Experimental results

As measured, CeYb3S6 (monoclinic, unique axis c (gamma angle given)) is found to have a unit cell of a = 10.86 Å. As measured, Ag6SnS4Br2 is found to have a unit cell of a = 6.67 Å, b = 7.82 Å, c = 23.14 Å. As measured, LuGaZnO4 (R-3m, (1,1)-type) is found to have a unit cell of a = 3.4 Å. As measured, Dy2WO6 is found to have a unit cell of a = 16.56 Å, b = 11.06 Å, c = 5.37 Å. (NH4)2SeCl6 (Fm-3m, K2PtCl6 type) was studied experimentally, and its unit cell equals a = 9.94 Å. As measured, LiCo0.5Mn0.5O2 (LiFeO2 type) is found to have a unit cell of a = 4.15 Å. UO2 (Fm-3m, uraninite) was studied experimentally, and its unit cell equals a = 5.45 Å. As measured, Ta (α, cubic) is found to have a unit cell of a = 3.3 Å. As measured, BaB6 (Pm-3m, CaB6 type, 300 K) is found to have a unit cell of a = 4.27 Å. As measured, Sn4Bi2Se7 (cubic) is found to have a unit cell of a = 5.94 Å. As measured, (UO2)2(SiO4)(H2O)2 (soddyite) is found to have a unit cell of a = 8.33 Å, b = 11.21 Å, c = 18.67 Å. As measured, NaAl2AlSi3O10(OH)2 (paragonite, 2M1 mica, monoclinic) is found to have a unit cell of a = 5.13 Å, b = 8.89 Å, c = 19.32 Å.